{"formula": "KSn4(PO4)3 (R3c)", "source": "experimental", "unit cell": "a = 9.71 Å, c = 24.36 Å"}